Reported measurements

Ca3Al2Si3O12 (grossular (garnet)) was studied experimentally, and its density equals 3.6 g/cm³.
As measured, CrB (orthorhombic) is found to have a density of 6 g/cm³.
As measured, CsI (Pm-3m) is found to have a density of 4.5 g/cm³.
Pb (initial density of shock-compression sample) was studied experimentally, and its density equals 11 g/cm³.